Laboratory data

According to lab measurements, Tl2PbFe(NO2)6 (J2_1 or related structure) has a unit cell of a = 10.39 Å.
In the laboratory, MgSO3(H2O)6 (R3) shows a unit cell of a = 8.838 Å, c = 9.08 Å.